Reported measurements

Researchers measured W (at 436 nm) and found that its refractive index is 3.31.